| formula | Poisson's ratio, measured |
|---|---|
| Al (typical value, given for Al and its alloys) | 0.33 |
| Ge (isotropic aggregate from single-crystal elastic data) | 0.21 |
| Ti (P63/mmc, α (hcp)) | 0.36 |
| TiB2 (ceramic, typical polycrystalline ceramic, density 4.48 g/cm3) | 0.09 |
| Na0.35Bi0.35Sr0.3TiO3 (ceramic, cubic perovskite, over 95% dense, 298 K) | 0.26 |
| Si3N4 (ceramic, β, hot-pressed at 1800 C, glassy grain boundary phase) | 0.29 |
| SiO2 (amorphous, fused silica, 1173 K) | 0.2 |
| Si (Fd-3m, diamond, from stiffness constants, along [100]) | 0.28 |
| W (from Voigt-averaged single-crystal constants) | 0.28 |
| Dy | 0.25 |
| Al2O3 (R-3c, ceramic, α, 99.9% pure, grain size 15-45 um) | 0.22 |
| Al2O3 (synthetic sapphire (ruby)) | 0.25 |
| ThO2 (density 9700 kg/m3, 1173 K) | 0.28 |
| BaSO4 (barite) | 0.32 |
| Mg (polycrystal, drawn, annealed) | 0.31 |
| Ce (derived from other measured elastic data) | 0.25 |
| Sr (polycrystal) | 0.36 |
| ZrO2 | 0.25 |
| Fe (polycrystal, polycrystalline average) | 0.3 |
| Cu3Sn (296 K) | 0.3 |
| Ge25Se75 (amorphous, 293 K) | 0.28 |
| GaAs (equals C12/(C11+C12), along [100]) | 0.31 |
| Si (film, LPCVD polysilicon, deposited at 580 °C, annealed at 1050 °C) | 0.2 |
| Si3N4 (amorphous, 298 K) | 0.27 |